Experimental results

## NaCaB5O9
Measured results
unit cell: a = 6.46 Å, b = 13.93 Å, c = 7.86 Å

## Cu5.47Fe2.9Sn13.1S32 (cubic)
Measured results
unit cell: a = 10.34 Å

## Er2O2SO4 (powder, orthorhombic)
Measured results
unit cell: b = 4 Å

## ZnO
Measured results
unit cell: a = 3.25 Å, c = 5.21 Å

## NaAlSiO4 (low nepheline, hexagonal)
Measured results
unit cell: a = 10.01 Å, c = 8.41 Å

## CdSO4
Measured results
unit cell: a = 8.9 Å, b = 7.35 Å, c = 4.84 Å

## NbSn2 (orthorhombic)
Measured results
unit cell: b = 9.85 Å

## AgSbTe2 (Fm-3m, rocksalt, doubled cubic cell, about twice the PbTe cell)
Measured results
unit cell: a = 12.15 Å

## Mn (A13, 293 K)
Measured results
unit cell: a = 6.3 Å

## K4MnCl6 (R-3c, K4CdCl6 type, hexagonal cell)
Measured results
unit cell: a = 11.93 Å, c = 14.79 Å

## K4Sn4Se10(H2O)4.5 (rhombohedral, hexagonal setting)
Measured results
unit cell: a = 15.32 Å, c = 21.02 Å

## Ca5(PO4)3F (P63/m, apatite type)
Measured results
unit cell: a = 9.4 Å, c = 6.88 Å

## CdSe (F-43m, zincblende)
Measured results
unit cell: a = 6.07 Å

## TaN0.41 (hcp metal sublattice, N-poor phase boundary)
Measured results
unit cell: a = 3.05 Å, c = 4.92 Å

## Ca (bcc, phase stable above 464 C)
Measured results
unit cell: a = 4.47 Å

## Na4B10O17(H2O)5 (monoclinic, 298 K)
Measured results
unit cell: a = 11.32 Å, b = 6.56 Å, c = 12.24 Å

## Ag2S (monoclinic (acanthite))
Measured results
unit cell: a = 4.23 Å, b = 6.91 Å, c = 7.87 Å

## ZrSiO4 (I41/amd, zircon, natural lunar, pink)
Measured results
unit cell: c = 6.01 Å

## W (Pm-3n, β-W, 298 K)
Measured results
unit cell: a = 5.05 Å

## TiRh3 (annealed at 600 to 900 C)
Measured results
unit cell: a = 3.85 Å

## KMnF4 (monoclinic, 298 K)
Measured results
unit cell: a = 7.71 Å

## Zr0.9187Y0.1626O2.0813 (cubic, 8.13 mol% Y2O3)
Measured results
unit cell: a = 5.13 Å

## Al2O3 (γ, tetragonal cell)
Measured results
unit cell: a = 5.62 Å

## TiMg2O4 (Fd-3m, H1_1 (spinel type))
Measured results
unit cell: a = 8.45 Å